ZrB is a metallic conductor, and has no band gap. Ru2Zr is a metallic conductor, and has no band gap.